composition & method & melting point [°C] \\
\hline
AlCl3 (sublimes) & experiment & 190 \\
SnBr4 & experiment & 29.8 \\
GdF3 & experiment & 1231 \\
Zr (commercially pure (unalloyed reactor grade and grade 702)) & experiment & 1852 \\
Ca2Fe2O5 & experiment & 1438 \\
La3BO6 (incongruent, nominal composition) & experiment & 1386 \\
MgTi2O5 & experiment & 1695 \\
Na5Al3F14 & experiment & 725 \\
LiLuF4 (I41/a) & experiment & 830 \\
Fe2Al5 (congruent, stoichiometric composition) & experiment & 1173 \\
NiS2 (congruent) & experiment & 1010 \\
CsMn(SO4)2(H2O)12 (alum, cubic, melts in its water of crystallization; loses water below this temperature) & experiment & 40 \\
LiBr & experiment & 553 \\
Pr(BrO3)3(H2O)9 (hexagonal, hydrate) & experiment & 56.5 \\
PF3O (triple point) & experiment & -39.1 \\
Ba6Er2Al4O15 & experiment & 1690 \\